In the laboratory, Sn (polycrystal, tube) shows a density of 7.27 g/cm³. In the laboratory, SiC (reinforcing fibre) shows a density of 3.2 g/cm³. In the laboratory, S (S7) shows a density of 2.09 g/cm³. In the laboratory, W2C (P63/mmc, L'3 type, hexagonal) shows a density of 17.2 g/cm³. In the laboratory, MoO2 (283 K) shows a density of 6.4 g/cm³. According to lab measurements, UN (face-centered cubic, theoretical density, 298 K) has a density of 14.32 g/cm³. According to lab measurements, FeAl (Pm-3m, B2) has a density of 5.5 g/cm³. According to lab measurements, CdEr2S4 (Fd-3m, spinel, X-ray density) has a density of 5.47 g/cm³. In the laboratory, Ru2B5 shows a density of 9.2 g/cm³. According to lab measurements, H2O (ice) has a density of 0.92 g/cm³. According to lab measurements, ThC (cubic) has a density of 10.65 g/cm³. According to lab measurements, Zn(MnO4)2(H2O)6 (Pmn21) has a density of 2.45 g/cm³.